Experimental results

## GaP (deep acceptor, Mn3+ (d4), for Mn)
Experimental results
defect level above the valence band: 400 meV

## Si (acceptor, thermal ionisation energy, for Ga)
Experimental results
defect level above the valence band: 74 meV

## GaN (film, 5e+17 carriers per cm³, acceptor, Si codoped, NA 1.8e20, ND 1.2e20 cm-3, for Mg)
Experimental results
defect level above the valence band: 98 meV

## SiC (P63mc, 4H, acceptor, cubic and hexagonal sites alike, for B)
Experimental results
defect level above the valence band: 647 meV